As measured, MoO3(H2O)2 is found to have a formation enthalpy of -1360 kJ/mol.

UN1.466 (β-U2N3, 298.15 K) was studied experimentally, and its formation enthalpy equals -362.2 kJ/mol.

As measured, (Co(NH3)6)(NO3)3 (298.15 K) is found to have a formation enthalpy of -1282 kJ/mol.

As measured, HgF2 (298 K) is found to have a formation enthalpy of -397.5 kJ/mol.

Na2SO4 (Cmcm, III, 298.15 K) was studied experimentally, and its formation enthalpy equals -1384.9 kJ/mol.

As measured, NH4H2AsO4 (298 K) is found to have a formation enthalpy of -1052 kJ/mol.

K2S2O7 (monoclinic, 298 K) was studied experimentally, and its formation enthalpy equals -1984.5 kJ/mol.

UO3(H2O)0.393 (298.15 K) was studied experimentally, and its formation enthalpy equals -1347.8 kJ/mol.

LaF3 (hexagonal, 298 K) was studied experimentally, and its formation enthalpy equals -1700 kJ/mol.

WO2 (298 K) was studied experimentally, and its formation enthalpy equals -590 kJ/mol.

As measured, CaFe(SiO3)2 (hedenbergite, 298.15 K) is found to have a formation enthalpy of -2838.8 kJ/mol.

As measured, Ca4Al2(CO3)(OH)12(H2O)4.68 (298 K) is found to have a formation enthalpy of -8176 kJ/mol.

FeCl2(NH3) was studied experimentally, and its formation enthalpy equals -476 kJ/mol.

As measured, Al2O3(H2O) (298 K) is found to have a formation enthalpy of -1970.7 kJ/mol.

HPO3 (298 K) was studied experimentally, and its formation enthalpy equals -947.6 kJ/mol.

NiO (298 K) was studied experimentally, and its formation enthalpy equals -250 kJ/mol.

Ag2S (α, orthorhombic, 298.15 K) was studied experimentally, and its formation enthalpy equals -32.59 kJ/mol.

CrCl3 (hexagonal, 298 K) was studied experimentally, and its formation enthalpy equals -563.2 kJ/mol.

MgCl2 (R-3m, CdCl2 type) was studied experimentally, and its formation enthalpy equals -642 kJ/mol.

Na2B4O7(H2O)10 (298 K) was studied experimentally, and its formation enthalpy equals -6288.6 kJ/mol.

As measured, CuBr (α, 298.15 K) is found to have a formation enthalpy of -105.6 kJ/mol.

GaCl3(NH3)5 was studied experimentally, and its formation enthalpy equals -1200 kJ/mol.

CrN (298 K) was studied experimentally, and its formation enthalpy equals -123 kJ/mol.

As measured, Pb0.5In0.5 (solid solution from solid In and solid Pb, 315 K) is found to have a formation enthalpy of 1.29 kJ/mol.